Experimental results

Researchers measured Si (relatively pure sample, 300 K) and found that its electron mobility is 1450 cm²/(V s). Researchers measured InP (F-43m, 1e+17 carriers per cm³, zincblende, 300 K) and found that its electron mobility is 3200 cm²/(V s). When GaTe (monoclinic) is measured, the electron mobility is 50 cm²/(V s). Researchers measured GaAs (film, 1e+14 carriers per cm³, undoped, OMVPE grown, Hall, 300 K) and found that its electron mobility is 5880 cm²/(V s). Researchers measured CoSbS (1.5e+19 carriers per cm³, 2 at% Se added, n-type, 298 K) and found that its electron mobility is 5.9 cm²/(V s). Researchers measured GaAs (film, 2.4e+18 carriers per cm³, n-type, S-doped, deuterium plasma passivated, Hall, 300 K) and found that its electron mobility is 1770 cm²/(V s). Researchers measured GaP (F-43m, 1e+18 carriers per cm³, zincblende, low impurity and defect content) and found that its electron mobility is 100 cm²/(V s). Researchers measured Si (amorphous, film, hydrogenated (a-Si1-xGex:H), glow discharge, drift, 300 K) and found that its electron mobility is 1.5 cm²/(V s). When GaAs (2.3e+17 carriers per cm³, n-type, compensated, neutron-transmutation doped, annealed 830 C, Hall, 298 K) is measured, the electron mobility is 3631 cm²/(V s). When CdSe (293 K) is measured, the electron mobility is 450 cm²/(V s). When Fe2O3 (R-3c, polycrystal, hematite, 1200 K) is measured, the electron mobility is 0.1 cm²/(V s). Researchers measured BaTiO3 (reduced, KF flux grown, Hall, 298 K) and found that its electron mobility is 2 cm²/(V s).